Experimental results

SiO2 (P3221, quartz, 293 K) | experimental | breakdown field 0.3 MV/cm
GaAs (1e+17 carriers per cm³, n-type, donor density about 1e17 cm-3) | experimental | breakdown field 0.65 MV/cm